Experiments find that Ni (film, at 582 nm) has a refractive index of 1.96. Experiments find that Au (at 886 nm, electropolished) has a refractive index of 0.08. Experiments find that SiO2 (amorphous, at 486.1 nm, vitreous silica, synthetic fused silica) has a refractive index of 1.4631. Experiments find that Na2CoCl4 (at 589 nm, greatest principal value) has a refractive index of 1.58. Experiments find that Na4Fe2(OH)2(SO4)4(H2O)3 (at 589 nm, greatest principal value) has a refractive index of 1.634. Experiments find that MnO(OH) (at 589 nm, manganite, anisotropic crystal) has a refractive index of 2.24. Experiments find that FeF2 (at 589 nm, middle principal value) has a refractive index of 1.514. Experiments find that PbSO4 (Pnma, at 589 nm, anglesite, least principal value, 293 K) has a refractive index of 1.8781. Experiments find that InSb (F-43m, at 28000 nm, zincblende) has a refractive index of 3.745. Experiment gives AlAs (at the band gap energy) a refractive index of 3.2. Experiment gives Fe3Al2(SiO4)3 (Ia-3d, at 589 nm, almandine (garnet)) a refractive index of 1.8. Experiment gives Ta2O5 (at 514.5 nm) a refractive index of 2.24. Experiments find that GaAs (F-43m, zincblende, n0) has a refractive index of 3.6. Experiments find that EuCl3(H2O)6 (at 589 nm, middle principal value) has a refractive index of 1.5788. Experiment gives ZnS (at 3000 nm) a refractive index of 2.2581. Experiments find that Tl2Mg(SO4)2(H2O)6 (at 589 nm, greatest principal value) has a refractive index of 1.5949. Experiment gives Y3Al5O12 (Ia-3d, at 1000 nm, garnet) a refractive index of 1.8192. Experiments find that ZnFe2O4 (at 589 nm, franklinite) has a refractive index of 2.36. Experiment gives NiO (Fm-3m, at 671 nm, bunsenite, rock-salt) a refractive index of 2.27. Experiments find that CaCO3 (Pnma, at 589 nm, aragonite, middle principal value) has a refractive index of 1.682. Experiments find that UO2(NO3)2(H2O)3 (at 589 nm, middle principal value) has a refractive index of 1.586. Experiment gives KAlSi3O8 (at 589 nm, orthoclase, natural gem, greatest principal value) a refractive index of 1.53. Experiments find that Na4P2O7(H2O)10 (at 535 nm, middle principal value) has a refractive index of 1.4551. Experiments find that SiO2 (amorphous, at 230.21 nm, fused silica, 299 K) has a refractive index of 1.5203.